Values from experiment

Experiments find that AuI (298 K) has a formation enthalpy of 0 eV/atom.